Measured properties

composition, source, activation energy of diffusion [kJ/mol]
"Cu (for Ag, 873 to 1273 K)", measured, 194.7
"SiO2 (α quartz, H-D exchange with H2O at 2.5 MPa, for H, along c, 673 to 893 K)", measured, 79.5
"Nb (polycrystal, for U, 2073 to 2273 K)", measured, 321.1
"Pd (fcc, for Pd, 1323 to 1773 K)", measured, 266.3
"TiAl (P4/mmm, L1_0, for Cr)", measured, 350
"GaAs (F-43m, sphalerite, representative literature value, for Ga)", measured, 400
"Fe (for Fe, 953 to 1093 K)", measured, 253.3
"ZnSe (for Zn, 1000 to 1100 K)", measured, 332
Al2O3 (for Cr), measured, 306
"W (volume diffusion, low Th concentration, for Th, 1993 to 2523 K)", measured, 500
"Zr0.9744Sn0.0256 (for Zr, 1273 to 1523 K)", measured, 163
"U (γ, chemical diffusion, for Sr, 1073 to 1273 K)", measured, 196.9
Fe (for N), measured, 75
"Ag (for Cr, 976 to 1231 K)", measured, 192.6
"Ni (polycrystal, for Cu, 1327 to 1632 K)", measured, 258.3
"Ti (Im-3m, bcc, for Ti)", measured, 251
Cu (for Fe), measured, 216.9
"Fe (Fm-3m, γ, fcc, for Mn)", measured, 261.7
"Fe (γ, for N)", measured, 144
"Ag (lattice (grain interior) self-diffusion, for Ag)", measured, 193
"Mg (for In, in the basal plane, 747 to 906 K)", measured, 142.4
"Fe (α, control samples without ultrasound, for C)", measured, 92
"Nb (for Co, 1673 to 2063 K)", measured, 295.2
"Nb (chemical diffusion, limit of 0% Ti, for Ti, 1273 to 1863 K)", measured, 293.3
"Cu0.601Ni0.091Zn0.308 (polycrystal, for Zn, 973 to 1173 K)", measured, 173.3
"Eu (Im-3m, bcc, for Eu)", measured, 143.5
"Cu (for Cr, 999 to 1338 K)", measured, 195
"MgO (intrinsic, for O)", measured, 460
"Mo (chemical interdiffusion, for Nb, 2073 to 2438 K)", measured, 573.6
"Fe (α, for Mn, 973 to 1033 K)", measured, 234
"La (polycrystal, β, for Au, 873 to 1073 K)", measured, 75.8
"Cu (polycrystal, for Ce, 1039 to 1220 K)", measured, 115.5